Values from experiment

compound	unit cell (experimental)
NH4IO4 (I41/a, scheelite)	a = 5.94 Å, c = 12.79 Å
TiH2 (Fm-3m, C1)	a = 4.44 Å
NaNbO3 (orthorhombic perovskite, 293 K)	a = 5.568 Å, b = 5.505 Å, c = 15.518 Å
Ce2Ti2O7 (powder, pseudo-pyrochlore (monoclinic, La2Ti2O7 type))	a = 13.018 Å, b = 5.523 Å, c = 7.749 Å